Experimental results

Measurements on Mo (purity 99.5-99.95%, 284.8 K) yield a linear thermal expansion coefficient of 5.2 10⁻⁶/K.
Measurements on GaSb (cubic, 600 K) yield a linear thermal expansion coefficient of 7.3 10⁻⁶/K.
Measurements on MgO (cubic) yield a linear thermal expansion coefficient of 11 10⁻⁶/K.
By experiment, one obtains for Mg2Al4Si5O18 (cordierite, in the basal plane) a linear thermal expansion coefficient of 2.9 10⁻⁶/K.
Measurements on ZrV2O7 (cubic, high-temperature, 400 to 500 K) yield a linear thermal expansion coefficient of -7.1 10⁻⁶/K.
Measurements on As2S3 (amorphous, 300 K) yield a linear thermal expansion coefficient of 25 10⁻⁶/K.
By experiment, one obtains for Y2C3 (I-43d, polycrystal, Pu2C3 type, 373 to 1173 K) a linear thermal expansion coefficient of 10 10⁻⁶/K.
Measurements on AlN (ceramic, 298 K) yield a linear thermal expansion coefficient of 2.7 10⁻⁶/K.
Measurements on Mo (298 K) yield a linear thermal expansion coefficient of 5.4 10⁻⁶/K.
Measurements on Ba (85 K) yield a linear thermal expansion coefficient of 17 10⁻⁶/K.
By experiment, one obtains for HfO2 (42 to 560 K) a linear thermal expansion coefficient of 6.1 10⁻⁶/K.
By experiment, one obtains for Mg3Al2(SiO4)3 (Ia-3d, pyrope garnet, 313 K) a linear thermal expansion coefficient of 8.3 10⁻⁶/K.
Measurements on PbO2 (in the basal plane, 300 K) yield a linear thermal expansion coefficient of 8.4 10⁻⁶/K.
Measurements on BaB4O7 (polycrystal, crystallised glass, 293 to 573 K) yield a linear thermal expansion coefficient of -1.3 10⁻⁶/K.
Measurements on CdSe (300 K) yield a linear thermal expansion coefficient of 3.8 10⁻⁶/K.
Measurements on Pb (listed at 100 °C, possibly mean from 0 °C, 373 K) yield a linear thermal expansion coefficient of 29 10⁻⁶/K.
By experiment, one obtains for SiO2 (amorphous, film, typical passivation layer) a linear thermal expansion coefficient of 0.6 10⁻⁶/K.
By experiment, one obtains for Al2O3 (ceramic, 99% Al2O3 ceramic, bulk density 3.90 g/cm3, 298 to 573 K) a linear thermal expansion coefficient of 6.8 10⁻⁶/K.
Measurements on Be (polycrystal, hot-pressed industrial grade) yield a linear thermal expansion coefficient of 12 10⁻⁶/K.
By experiment, one obtains for Al6Si2O13 (3:2 mullite) a linear thermal expansion coefficient of 4.5 10⁻⁶/K.
Measurements on Cs2CuCl3Br (powder, along a, 275 K) yield a linear thermal expansion coefficient of 12 10⁻⁶/K.
By experiment, one obtains for Mn (γ) a linear thermal expansion coefficient of 15 10⁻⁶/K.
Measurements on Ti (P63/mmc, α (cph), along a, 301 to 428 K) yield a linear thermal expansion coefficient of 9.5 10⁻⁶/K.
Measurements on BeO (ceramic, substrate ceramic) yield a linear thermal expansion coefficient of 6 10⁻⁶/K.